Values from experiment

Experiment gives KBr (Fm-3m) a heat capacity of 52.36 J/(mol K).
Experiment gives TiO2 (303 K) a heat capacity of 57 J/(mol K).
Experiments find that PbI2 (298 K) has a heat capacity of 77 J/(mol K).
Experiments find that Fe2O3 (hematite, 273 K) has a heat capacity of 97.5 J/(mol K).
Experiments find that U (273 to 371 K) has a heat capacity of 27.5 J/(mol K).
Experiments find that CuSO4 (291 K) has a heat capacity of 100 J/(mol K).
Experiment gives KI (298 K) a heat capacity of 55.1 J/(mol K).
Experiment gives U0.8Pu0.2N (Fm-3m, rock-salt, 298 K) a heat capacity of 48.8 J/(mol K).
Experiments find that Pr (293 K) has a heat capacity of 26.55 J/(mol K).
Experiment gives Ti (mean over range, 273 to 373 K) a heat capacity of 25.23 J/(mol K).
Experiments find that CaHPO4(H2O)2 (298 K) has a heat capacity of 197.07 J/(mol K).
Experiments find that Pu (α, 298.15 K) has a heat capacity of 32.84 J/(mol K).